Q: What heat of fusion has been measured for CaB4O7 (P21/c)?
A: 113.39 kJ/mol.

Task: give the experimental result for NaI.
Answer: heat of fusion 22.18 kJ/mol

Task: give the experimental result for Ar (solid).
Answer: heat of fusion 1.19 kJ/mol

Q: What heat of fusion has been measured for ScCl3 (rhombohedral)?
A: 67.4 kJ/mol.

Task: give the experimental result for TlI (I).
Answer: heat of fusion 14.73 kJ/mol

Q: What heat of fusion has been measured for Cr2O3?
A: 129.7 kJ/mol.

Q: What heat of fusion has been measured for HNO3(H2O)3 (solid)?
A: 29.12 kJ/mol.

Q: What heat of fusion has been measured for MgSiO3?
A: 71 kJ/mol.

Q: What heat of fusion has been measured for HgCl2?
A: 19.6 kJ/mol.

Task: give the experimental result for H2 (solid, tritium, T2, room-temperature ortho-para mixture).
Answer: heat of fusion 0.25 kJ/mol

Q: What heat of fusion has been measured for CaCl2?
A: 28.451 kJ/mol.

Q: What heat of fusion has been measured for CdBr2?
A: 35.3 kJ/mol.

Task: give the experimental result for NaOH.
Answer: heat of fusion 6.36 kJ/mol

Task: give the experimental result for In.
Answer: heat of fusion 3.27 kJ/mol

Task: give the experimental result for BaSO4.
Answer: heat of fusion 40.58 kJ/mol

Task: give the experimental result for LiClO3(H2O)3 (congruent melting).
Answer: heat of fusion 36.4 kJ/mol

Q: What heat of fusion has been measured for Na?
A: 2.633 kJ/mol.

Task: give the experimental result for AuPb2.
Answer: heat of fusion 23.9 kJ/mol

Task: give the experimental result for MnSi (P213, B20).
Answer: heat of fusion 60 kJ/mol

Task: give the experimental result for Li2TiO3.
Answer: heat of fusion 110.7 kJ/mol

Q: What heat of fusion has been measured for CuCl (hexagonal)?
A: 10.96 kJ/mol.

Q: What heat of fusion has been measured for HfCl4?
A: 75 kJ/mol.

Task: give the experimental result for SbCl3 (rhombic).
Answer: heat of fusion 12.68 kJ/mol

Task: give the experimental result for TaCl5.
Answer: heat of fusion 41.66 kJ/mol